Laboratory data

| compound | optical gap [eV], measured |
|---|---|
| WS2 (monolayer, A exciton absorption peak, single layer, optical absorbance, 300 K) | 2.02 |
| SnO2 (film, undoped, spin-coated, transmission Tauc plot) | 3.95 |
| YMn2O5 | 1.21 |
| Cu3TiO4 (powder, Tauc plot with exponent 1/2, UV-Vis DRS Tauc plot) | 2.15 |
| Si3N4 (amorphous, film, sputtered) | 4.55 |
| LiNbO3 (optical absorption) | 4.0 |
| SrSnO3 (film, Ta-doped, pulsed laser deposited) | 4.63 |
| Cr2O3 (film, 70 nm film spun from nanoparticle solution, annealed at 500 C, UV-vis spectroscopy) | 3.08 |